Reported measurements

| compound | unit cell, lab-measured |
|---|---|
| IrAs2 (arsenopyrite, 298 K) | a = 6.06 Å |
| NiTi (Pm-3m, CsCl type (B2)) | a = 3.013 Å |
| Ti3AlC2 (P63/mmc) | a = 3.07 Å, c = 18.58 Å |
| TiB (phase in Ti-TiB composite sintered at 900 C, 10% B precursor) | a = 4.552 Å, b = 6.115 Å, c = 3.049 Å |
| MgFe2O4 (Fd-3m, ceramic, spinel, slowly cooled at 10 C/h) | a = 8.363 Å |
| Ni5P4 (P63mc, Ni5P4 type, annealed at 700 C, with NiP2) | a = 6.792 Å, c = 10.985 Å |
| Ho3Fe0.5SnS7 (hexagonal) | a = 9.579 Å, c = 6.187 Å |
| Ni0.7Co0.3O (pseudocubic chemical cell, antiferromagnetic phase, 4.2 K) | a = 4.197 Å |
| Cs2SO4 (oP28) | a = 6.26 Å |
| Nb3Ga (cubic) | a = 5.171 Å |
| Os (P63/mmc, hcp, along c) | c = 4.319 Å |
| O2 (cubic, 48 K) | a = 6.84 Å |